## CuO (298 K)
Experimental results
formation enthalpy: -37 kcal/mol

## LiClO4 (298 K)
Experimental results
formation enthalpy: -91 kcal/mol

## Fe0.947O (wüstite, 298 K)
Experimental results
formation enthalpy: -63.6 kcal/mol

## ZrO(NO3)2(H2O)6 (298 K)
Experimental results
formation enthalpy: -737.6 kcal/mol

## Nd(NO3)3(H2O)4 (298 K)
Experimental results
formation enthalpy: -588.6 kcal/mol

## Sm2O3 (298 K)
Experimental results
formation enthalpy: -437.9 kcal/mol

## SnBr2 (298 K)
Experimental results
formation enthalpy: -58.2 kcal/mol

## BaHPO4 (precipitated)
Experimental results
formation enthalpy: -424.6 kcal/mol

## CoP3 (298 K)
Experimental results
formation enthalpy: -64 kcal/mol

## Cd(N3)2 (298 K)
Experimental results
formation enthalpy: 107.8 kcal/mol

## CaSiO3 (298 K)
Experimental results
formation enthalpy: -382.9 kcal/mol

## PtS (298 K)
Experimental results
formation enthalpy: -19.86 kcal/mol

## C (diamond, relative to graphite, 298 K)
Experimental results
formation enthalpy: 0.4532 kcal/mol

## ZrCl (298.15 K)
Experimental results
formation enthalpy: -63 kcal/mol

## PBr5
Experimental results
formation enthalpy: -64 kcal/mol

## NbO2 (298 K)
Experimental results
formation enthalpy: -189.7 kcal/mol